SmH3 (hexagonal, metal-sublattice pseudo-cell, H/M 2.9-3.0) was studied experimentally, and its unit cell equals a = 3.78 Å.

As measured, SrAl2Si2O8 (celsian, 298 K) is found to have a unit cell of a = 8.39 Å, b = 12.97 Å, c = 14.26 Å.

MoF4OSbF5 was studied experimentally, and its unit cell equals a = 7.47 Å, b = 10.4 Å, c = 9.61 Å.

K4Au6S5 (P-62c, hexagonal) was studied experimentally, and its unit cell equals a = 9.63 Å, c = 9.86 Å.

BPS4 (α, orthorhombic) was studied experimentally, and its unit cell equals a = 5.6 Å, b = 5.25 Å, c = 9.04 Å.

As measured, Ba(Cr0.5U0.5)O3 (Fm-3m, (NH4)3FeF6 type) is found to have a unit cell of a = 8.3 Å.

As measured, NaUF6 (Fm-3m, β, face-centered cubic, NaSbF6 type) is found to have a unit cell of a = 8.61 Å.

As measured, SiO2 (α-quartz, natural quartz in micrite, unstrained control) is found to have a unit cell of a = 4.92 Å, c = 5.41 Å.